[experimental] BeO (ceramic, 99.5% pure substrate, density 2.88 g/cm3, 298 to 973 K): linear thermal expansion coefficient = 8.4 10⁻⁶/K
[experimental] Yb2Zr2O7 (1273 K): linear thermal expansion coefficient = 10.5 10⁻⁶/K
[experimental] KH2AsO4 (along c, 300 to 420 K): linear thermal expansion coefficient = 50 10⁻⁶/K
[experimental] SrB4O7 (along b): linear thermal expansion coefficient = 9 10⁻⁶/K
[experimental] BN (ceramic, parallel to pressing direction, 2.08 g/cm3, contains 6% B2O3, 348 to 773 K): linear thermal expansion coefficient = 2.3 10⁻⁶/K
[experimental] U (α, along a, 298 to 923 K): linear thermal expansion coefficient = 36.4 10⁻⁶/K
[experimental] La0.6Sr0.4Co0.2Fe0.8O3 (perovskite, oxygen-deficient, O3-delta): linear thermal expansion coefficient = 15.3 10⁻⁶/K
[experimental] KGd(WO4)2 (Yb-doped, principal axis of thermal expansion, along X3'): linear thermal expansion coefficient = 23.44 10⁻⁶/K
[experimental] SiO2 (amorphous, fused quartz fibre, axial and radial, 398 to 443 K): linear thermal expansion coefficient = 0.54 10⁻⁶/K
[experimental] LiFePO4 (powder, along c, 300 to 773 K): linear thermal expansion coefficient = 18.9 10⁻⁶/K
[experimental] La0.8Sr0.2Co0.8Ni0.2O3 (perovskite): linear thermal expansion coefficient = 15.6 10⁻⁶/K
[experimental] LaNi0.3Co0.3Fe0.4O3 (oxygen-nonstoichiometric (3-δ), may include chemical expansion, 298 to 1173 K): linear thermal expansion coefficient = 15.5 10⁻⁶/K
[experimental] La2Se3 (300 to 800 K): linear thermal expansion coefficient = 11.5 10⁻⁶/K
[experimental] Zr0.92Y0.16O2.08: linear thermal expansion coefficient = 9.721 10⁻⁶/K
[experimental] Ta (bcc, 293 K): linear thermal expansion coefficient = 6.5 10⁻⁶/K
[experimental] Ni (1200 K): linear thermal expansion coefficient = 18.3 10⁻⁶/K
[experimental] BaB4O7 (ceramic, crystallised from pressed glass powder, 293 to 873 K): linear thermal expansion coefficient = -2.3 10⁻⁶/K
[experimental] ZrC (mean from room temperature to an upper limit within 540-980 C): linear thermal expansion coefficient = 7 10⁻⁶/K
[experimental] Ni (99.0% min purity, 293 to 773 K): linear thermal expansion coefficient = 15 10⁻⁶/K
[experimental] Mg (polycrystal, 99.5% purity, sintered and extruded at 200 C): linear thermal expansion coefficient = 30.6 10⁻⁶/K
[experimental] Sb (R-3m, A7, along c): linear thermal expansion coefficient = 15 10⁻⁶/K
[experimental] TiO2 (P42/mnm, rutile, along a, 298 to 1173 K): linear thermal expansion coefficient = 7.5 10⁻⁶/K
[experimental] Li6PS5Br (F-43m, powder, argyrodite): linear thermal expansion coefficient = 31 10⁻⁶/K
[experimental] CsBr (73 K): linear thermal expansion coefficient = 36.3 10⁻⁶/K